Reported measurements

composition	birefringence (experimental)
NaCa2Al5Si5O20(H2O)6 (at 589 nm, thomsonite)	0.011